{"formula": "Al13Co4 (Pmn21, orthorhombic)", "source": "lab-measured", "density [g/cm³]": 3.962}
{"formula": "BaSO4 (powder, barite, specific gravity, filler grade, 298 K)", "source": "lab-measured", "density [g/cm³]": 4.46}
{"formula": "Pu (Im-3m, ε, bcc, phase stable 472-640 C)", "source": "lab-measured", "density [g/cm³]": 16.48}
{"formula": "CuSiO3(H2O)2 (298 K)", "source": "lab-measured", "density [g/cm³]": 2.12}
{"formula": "NaBeSi3O7(OH) (eudidymite)", "source": "lab-measured", "density [g/cm³]": 2.553}
{"formula": "CaF2 (240 K)", "source": "lab-measured", "density [g/cm³]": 3.1898}
{"formula": "Ta (initial density of shock-compression sample)", "source": "lab-measured", "density [g/cm³]": 16.46}
{"formula": "EuAl2", "source": "lab-measured", "density [g/cm³]": 5.098}
{"formula": "TiH2 (tetragonal, 79 K)", "source": "lab-measured", "density [g/cm³]": 3.779}
{"formula": "P (black, 293 K)", "source": "lab-measured", "density [g/cm³]": 2.67}
{"formula": "MgSiO3 (orthorhombic perovskite, synthesized at high pressure)", "source": "lab-measured", "density [g/cm³]": 4.11}
{"formula": "Al(NO3)3(H2O)9 (monoclinic, calculated from X-ray cell)", "source": "lab-measured", "density [g/cm³]": 1.713}
{"formula": "Er3Ge1.25S7 (hexagonal)", "source": "lab-measured", "density [g/cm³]": 5.784}
{"formula": "ScB12 (tetragonal, theoretical density from lattice)", "source": "lab-measured", "density [g/cm³]": 2.89}
{"formula": "Al (at STP)", "source": "lab-measured", "density [g/cm³]": 2.698}
{"formula": "Sc (coarsely rounded value)", "source": "lab-measured", "density [g/cm³]": 3}